As measured, LiTaO3 is found to have a piezoelectric coefficient e22 of 1.86 C/m².